Laboratory data

When Al5Nb14Ti45V5Zr31 (bcc) is measured, the superconducting temperature is 4.96 K.
When Mo0.61Ru0.39 (P42/mnm, D8_b (sigma, FeCr type)) is measured, the superconducting temperature is 7.18 K.